Laboratory data

compound	bond length (lab-measured) [Å]
NH4I (Fm-3m, NaCl type (B1), for N-I)	3.63
RhSi (P213, FeSi type, for Si-Si)	2.9
Fe90Zr10 (amorphous, for Fe-Fe)	2.45
YTaO4 (powder, M' (monoclinic), shortest of three distances, doped with 5 mol% Eu3+ and Tb3+, for Ta-O)	1.87
Cr2O3 (R-3c, corundum, for Cr-O)	2.01
K2Cu(SO4)2(H2O)6 (Tutton salt, Cu-O(8), long axial bond, for Cu-O, 298 K)	2.278
Li (P63/mmc, A3 (hcp), shorter of two near-neighbour distances, for Li-Li, 78 K)	3.111
Ba2CuO2Cl (R-3m, for Ba-O)	2.57